AuZn3
Energy gap: 0 eV

zirconium triselenide
Energy gap: 1.1 eV

Zr3Bi
Energy gap: 0 eV

ZrZn2
Energy gap: 0 eV